Laboratory data

formula, source, volume thermal expansion coefficient [10⁻⁶/K]
"Mg1.40Fe0.60SiO4 (Pnma, olivine, natural sample, 293 to 973 K)", experimental, 36
ZrO2, experimental, 27.85
Cu (three times linear coefficient), experimental, 51
"MgSiO3 (R-3, ilmenite, 300 K)", experimental, 16.7
"CaO (crystalline, 298 K)", experimental, 38
Al (100 K), experimental, 36.6
YBa2Cu3O7, experimental, 39
"ZrScMo2VO12 (Pbcn, orthorhombic, 298 to 773 K)", experimental, -6.57